Measured properties

compound	refractive index (experimental)
Ca(UO2)4(AsO4)2(OH)4(H2O)6 (Cmcm, at 589 nm, arsenuranylite, greatest principal value)	1.8